Laboratory data

Mo (cubic) was studied experimentally, and its melting point equals 2610 °C.
Pb (commercial purity, approximate) was studied experimentally, and its melting point equals 327 °C.
Mo2Ge3 (incongruent, peritectic) was studied experimentally, and its melting point equals 1520 °C.
Fe81.6Ga18.4 (Galfenol, typical value) was studied experimentally, and its melting point equals 1450 °C.